Reported measurements

Experiments find that Rh (effective value at T near half the Debye temperature, calorimetric) has a Debye temperature of 350 K.
Experiment gives TlBr0.46I0.54 (diffraction) a Debye temperature of 90 K.
Experiment gives InSb (F-43m, zincblende, 300 K) a Debye temperature of 203 K.
Experiment gives TiN (calorimetric) a Debye temperature of 636 K.
Experiment gives Fe (α) a Debye temperature of 462 K.
Experiments find that Sn (Fd-3m, gray, fitted where Cv is about half the Dulong-Petit value, calorimetric) has a Debye temperature of 260 K.
Experiment gives MgO a Debye temperature of 800 K.
Experiment gives Cu (from room-temperature mean sound velocity, elastic) a Debye temperature of 345 K.